Reported measurements

AgCl | experimental | elastic constant C11 59.6 GPa
RbI (cubic, 300 K) | experimental | elastic constant C11 25.56 GPa
SrF2 (cubic, 298 K) | experimental | elastic constant C11 124 GPa
Zr (hexagonal, adiabatic, 298 K) | experimental | elastic constant C11 143.4 GPa
Mo (73 K) | experimental | elastic constant C11 473 GPa
Al72Pd19.5Mn8.5 (quasicrystal) | experimental | elastic constant C11 211 GPa
CdTe (293 K) | experimental | elastic constant C11 53.3 GPa
AlAs (300 K) | experimental | elastic constant C11 119.3 GPa
Si3N4 (amorphous, film, isotropic PECVD film, 497 nm thick, density 2.5 g/cm3) | experimental | elastic constant C11 189 GPa
Ge (cubic, 298 K) | experimental | elastic constant C11 128.5 GPa
MgAl2O4 (Fd-3m, spinel, 298 K) | experimental | elastic constant C11 282 GPa
RbH2AsO4 | experimental | elastic constant C11 51 GPa